Experimental results

[measured] ZnO (film, n-type): electron affinity = 4.19 eV
[measured] TlI: electron affinity = 3 eV
[measured] Si (n-type): electron affinity = 4.05 eV
[measured] Xe (solid, 4.2 K): electron affinity = 0.5 eV